formula	density (lab-measured) [g/cm³]
CaFe(SiO3)2 (C2/c, hedenbergite)	3.5